As measured, Cr is found to have a pressure derivative of the bulk modulus of 4.9.

C6N9H3(HCl) (P63/m, graphitic layered (ILB0), third-order Birch-Murnaghan fit to 21 GPa, no pressure medium, 298 K) was studied experimentally, and its pressure derivative of the bulk modulus equals 4.8.

Mn1.62Fe1.38Al2Si3O12 (Ia-3d, garnet, adiabatic modulus) was studied experimentally, and its pressure derivative of the bulk modulus equals 5.

As measured, NaCl (298 K) is found to have a pressure derivative of the bulk modulus of 5.4.